AgLu has no energy gap: it is a metal. For LuSi, the energy gap is zero.